Fe4N (for Fe-N) by measurement -> bond length 1.9 Å
CdS (P63mc, wurtzite, to the one neighbour along the axis, for Cd-S, along c) by measurement -> bond length 2.52 Å
TiB2 (for B-B) by measurement -> bond length 1.746 Å
Y0.4Pr0.6Ba2Cu3O7 (orthorhombic, Cu(2)-O(3) bond, for Cu-O) by measurement -> bond length 1.9739 Å
Fe0.5Cu0.5Cr2S4 (F-43m, powder, cation-ordered spinel, to S(1) site, for Cr-S, 298 K) by measurement -> bond length 2.411 Å
MgO (Fm-3m, rock salt, for Mg-O) by measurement -> bond length 2.1075 Å
Cs2Nb4O11 (Pnn2, mean, octahedral Nb, for Nb-O) by measurement -> bond length 2 Å
KSn2(PO4)3 (R-3, NASICON type, K1 site, shortest, for K-O, 298 K) by measurement -> bond length 2.695 Å